- Ni (fcc, calorimetric): Debye temperature (measured) 472 K
- HCl (solid, valid for 0-20 K, low-temperature phase, calorimetric): Debye temperature (measured) 127.6 K
- AgBr (chosen to fit specific heat at 100-300 K, calorimetric, 100 to 300 K): Debye temperature (measured) 144 K
- Hf (mostly from low-temperature calorimetry): Debye temperature (measured) 252 K
- KCl (from elastic constants at ordinary temperatures, elastic): Debye temperature (measured) 227 K
- Pt0.72Fe0.28 (calorimetric): Debye temperature (measured) 252 K
- LiI (Fm-3m, rocksalt, low-temperature limit, elastic): Debye temperature (measured) 178 K
- GaTe (monoclinic): Debye temperature (measured) 158 K